Reported measurements

As measured, SrH2 (298.15 K) is found to have a standard entropy of 11.9 cal/(mol K).

U3Si5 (298 K) was studied experimentally, and its standard entropy equals 55.3 cal/(mol K).

ZnI2 (298 K) was studied experimentally, and its standard entropy equals 38.6 cal/(mol K).

Gd2O3 was studied experimentally, and its standard entropy equals 36 cal/(mol K).

As measured, RbF (298 K) is found to have a standard entropy of 19.2 cal/(mol K).

K2SO4 (II, 298 K) was studied experimentally, and its standard entropy equals 42 cal/(mol K).

KNO3 (Pnma, niter, 298.15 K) was studied experimentally, and its standard entropy equals 31.81 cal/(mol K).

As measured, Ni3Al (Pm-3m, AuCu3 type, 298 K) is found to have a standard entropy of 27.2 cal/(mol K).